{"formula": "Cr3Si (298 K)", "source": "lab-measured", "standard entropy [cal/(mol K)]": 21}
{"formula": "AgBr (bromyrite, 298.15 K)", "source": "lab-measured", "standard entropy [cal/(mol K)]": 26}
{"formula": "Cr2(SO4)3(H2O)18", "source": "lab-measured", "standard entropy [cal/(mol K)]": 223}
{"formula": "Fe2O3 (α, 298 K)", "source": "lab-measured", "standard entropy [cal/(mol K)]": 22}
{"formula": "ZrO2 (α, monoclinic, 298.15 K)", "source": "lab-measured", "standard entropy [cal/(mol K)]": 12}
{"formula": "MnF2 (298 K)", "source": "lab-measured", "standard entropy [cal/(mol K)]": 22}
{"formula": "HgO (298 K)", "source": "lab-measured", "standard entropy [cal/(mol K)]": 17}
{"formula": "NiSi (298 K)", "source": "lab-measured", "standard entropy [cal/(mol K)]": 11}
{"formula": "As2S2 (298 K)", "source": "lab-measured", "standard entropy [cal/(mol K)]": 30}
{"formula": "SrCO3 (SOL-A, 298 K)", "source": "lab-measured", "standard entropy [cal/(mol K)]": 23}
{"formula": "Na4SiO4 (crystalline, 298 K)", "source": "lab-measured", "standard entropy [cal/(mol K)]": 47}
{"formula": "Nb (298.15 K)", "source": "lab-measured", "standard entropy [cal/(mol K)]": 8.7}
{"formula": "PtS2 (298 K)", "source": "lab-measured", "standard entropy [cal/(mol K)]": 18}
{"formula": "Sn(OH)4 (298 K)", "source": "lab-measured", "standard entropy [cal/(mol K)]": 29}
{"formula": "Mg3(PO4)2 (298 K)", "source": "lab-measured", "standard entropy [cal/(mol K)]": 45}
{"formula": "Be(OH)2 (β, 298 K)", "source": "lab-measured", "standard entropy [cal/(mol K)]": 11}